Researchers measured Mo2B (tetragonal, 298 K) and found that its density is 9.2 g/cm³.

When TbB6 (X-ray density, nominal MB6) is measured, the density is 5.386 g/cm³.

When Fe (whisker, 293 K) is measured, the density is 7.8 g/cm³.

When Pb4Cu4Te2O11(SO4)2(OH)2(H2O) (flaggite, X-ray density) is measured, the density is 6.137 g/cm³.

When BeF2 (amorphous) is measured, the density is 2 g/cm³.

When Rb (293 K) is measured, the density is 1.533 g/cm³.

When Gd (β, cubic) is measured, the density is 7.8 g/cm³.

When CeS (293 K) is measured, the density is 5.9 g/cm³.

When W (cubic) is measured, the density is 19.27 g/cm³.

When U3O8 (δ) is measured, the density is 7.86 g/cm³.

When LuAlO3 (perovskite, 0.10% Ce-doped) is measured, the density is 8.4 g/cm³.

Researchers measured Ca6Al2N6 (monoclinic, calculated from X-ray cell) and found that its density is 2.993 g/cm³.

When Ta2C (P-3m1, Mo2C type) is measured, the density is 14.8 g/cm³.

Researchers measured K2Al2Si4O12 and found that its density is 2.47 g/cm³.

Researchers measured Al2SiO5 (Pnnm, andalusite, 298 K) and found that its density is 3.144 g/cm³.

Researchers measured Cu3(CO3)2(OH)2 (P21/c, azurite, specific gravity, natural mineral) and found that its density is 3.77 g/cm³.

Researchers measured Ta2O5 (β (low-temperature)) and found that its density is 8.18 g/cm³.

When BaGe4O9 (hexagonal) is measured, the density is 5.09 g/cm³.

Researchers measured SmN and found that its density is 8.494 g/cm³.

When Pu (α (monoclinic)) is measured, the density is 19.84 g/cm³.

Researchers measured LiMn2O4 (Fd-3m, spinel, theoretical (fully dense) value) and found that its density is 4.28 g/cm³.

Researchers measured Al2O3 (ceramic, porosity 0 to 5%) and found that its density is 3.97 g/cm³.

When K2SO4 (Pnma, arcanite, calculated from X-ray cell) is measured, the density is 2.7 g/cm³.

When Al(OH)3 (specific gravity of pigment) is measured, the density is 2.45 g/cm³.